Experimental results

composition	bond length (experimental) [Å]
Mn (amorphous, film, for Mn-Mn)	2.47
SiO2 (C2/c, coesite, mean over tetrahedra, for Si-O)	1.609
CrSb (P63/mmc, NiAs type, for Cr-Cr)	2.72
ZrF3 (ReO3 type, for Zr-F)	1.98
Fe2SiO4 (Pnma, olivine, mean over M1 and M2 octahedra, for Fe-O, 297 K)	2.168
FeSnF6(H2O)6 (R-3, for Sn-F)	1.945
TaSe3 (P21/m, monoclinic, shortest anion-anion pair, for Se-Se)	2.576
BaFe12O19 (M-type hexaferrite, Fe 4f2 site to O3, for Fe-O)	2.073
TcP4 (Pbca, average of the six M-P bonds, for Tc-P)	2.398
Pa (tetragonal, for Pa-Pa, 298 K)	3.214
Yb2Si2O7 (C2/m, shortest of the Si-O distances, for Si-O)	1.614
H8Si8O12 (average in molecular crystal, for Si-O)	1.6
NH4HF2 (Pmna, F(2)-H-F(2) across hydrogen bond, for F-F)	2.269
(XeF5)2PdF6 (average over the PdF6 octahedron, for Pd-F)	1.893
CoI2 (P-3m1, CdI2 type, for Co-I)	2.82
Mo42Ge58 (amorphous, from Ge edge, for Ge-Mo, 298 K)	2.56